Reported measurements

## H10K2Al6(PO4)10(H2O)15 (at 589 nm, greatest principal value)
Measured results
refractive index: 1.505